Task: give the experimental result for Al2O3 (ceramic, alumina, 300 K).
Answer: thermal conductivity 36 W/(m K)

Task: give the experimental result for MnSi (800 K).
Answer: thermal conductivity 12.3 W/(m K)

Task: give the experimental result for MgCO3 (R-3c, polycrystal, magnesite, mineral aggregate, average over orientations, 298 K).
Answer: thermal conductivity 5.83 W/(m K)

Q: What thermal conductivity has been measured for W (bcc, room temperature or 0-100 C mean)?
A: 172 W/(m K).

Task: give the experimental result for Al2O3 (hexagonal).
Answer: thermal conductivity 34 W/(m K)

Q: What thermal conductivity has been measured for Pt (1073 K)?
A: 85.7 W/(m K).

Task: give the experimental result for ZrO2.
Answer: thermal conductivity 1.3 W/(m K)

Task: give the experimental result for NbC (555 K).
Answer: thermal conductivity 31.7 W/(m K)

Task: give the experimental result for UBi (300 K).
Answer: thermal conductivity 21 W/(m K)

Task: give the experimental result for Te (in the basal plane, 600 K).
Answer: thermal conductivity 1.4 W/(m K)

Q: What thermal conductivity has been measured for BP (cubic, 298 K)?
A: 500 W/(m K).

Task: give the experimental result for Pt (2000 K).
Answer: thermal conductivity 99.4 W/(m K)

Task: give the experimental result for Al2O3 (polycrystal, 600 K).
Answer: thermal conductivity 16.1 W/(m K)

Task: give the experimental result for Li (polycrystal, 273.2 K).
Answer: thermal conductivity 86 W/(m K)

Q: What thermal conductivity has been measured for Nb4AlC3 (ceramic, hot pressed, 1500 K)?
A: 21.2 W/(m K).

Q: What thermal conductivity has been measured for BeO (ceramic, 303 K)?
A: 264 W/(m K).

Q: What thermal conductivity has been measured for NbC (296 K)?
A: 14 W/(m K).

Q: What thermal conductivity has been measured for Cu (83 K)?
A: 577 W/(m K).

Task: give the experimental result for Au (smoothed by polynomial fit in temperature, 1300 K).
Answer: thermal conductivity 247.09 W/(m K)

Task: give the experimental result for Fe (273 to 373 K).
Answer: thermal conductivity 71.1 W/(m K)

Task: give the experimental result for Sr(Ti0.2Fe0.2Mo0.2Nb0.2Cr0.2)O3 (perovskite, lattice part, 1100 K).
Answer: thermal conductivity 0.7 W/(m K)

Q: What thermal conductivity has been measured for Pb0.97In0.03Te (film, n-type, polycrystalline film on polyimide, 300 K)?
A: 1.3 W/(m K).

Task: give the experimental result for SiO2 (quartz, along c, 200 K).
Answer: thermal conductivity 16.4 W/(m K)

Task: give the experimental result for TiO2 (ceramic, 0% porosity, 373 K).
Answer: thermal conductivity 6.69 W/(m K)